{"formula": "C (diamond, natural diamond, along [100])", "source": "lab-measured", "longitudinal speed of sound [m/s]": 17500}
{"formula": "PbTiO3 (ceramic, poled, thickness mode, along poling axis)", "source": "lab-measured", "longitudinal speed of sound [m/s]": 4240}
{"formula": "LiNbO3 (R3c, along 36° Y)", "source": "lab-measured", "longitudinal speed of sound [m/s]": 7300}
{"formula": "(Pb(In0.5Nb0.5)O3)0.27(Pb(Mg0.3333Nb0.6667)O3)0.40(PbTiO3)0.33 ([001]c-poled, c33D mode, along [001])", "source": "lab-measured", "longitudinal speed of sound [m/s]": 4570}
{"formula": "Rb (Im-3m, bcc, 293 K)", "source": "lab-measured", "longitudinal speed of sound [m/s]": 1430}
{"formula": "Nd (P63/mmc, α-La type (dhcp))", "source": "lab-measured", "longitudinal speed of sound [m/s]": 2720}
{"formula": "Fe0.95O (wustite, isotropic average from single-crystal constants)", "source": "lab-measured", "longitudinal speed of sound [m/s]": 6140}
{"formula": "CoSb3 (skutterudite)", "source": "lab-measured", "longitudinal speed of sound [m/s]": 4590}
{"formula": "ZnO (P63mc, wurtzite)", "source": "lab-measured", "longitudinal speed of sound [m/s]": 6400}
{"formula": "LiNbO3 (along a, 298 K)", "source": "lab-measured", "longitudinal speed of sound [m/s]": 6540}
{"formula": "Ni (polycrystal, unmagnetized)", "source": "lab-measured", "longitudinal speed of sound [m/s]": 5480}
{"formula": "Al (along [110])", "source": "lab-measured", "longitudinal speed of sound [m/s]": 6450}